Table 4. Forbidden gap of some solids
Material	Eg (eV)
AgGaGeS₄	2.8
Ag₈GeS₆	1.39
Ag₂O	1.2
AgAlGeSe₄	2.02
AgTe₃	0
AgAlO₂	2.95